Reported measurements

## Cu3.11Hg0.89 (P63/mmc, Ni3Sn type, X-ray density, 295 K)
Experimental results
density: 11.235 g/cm³

## Sn (gray tin, α)
Experimental results
density: 5.77 g/cm³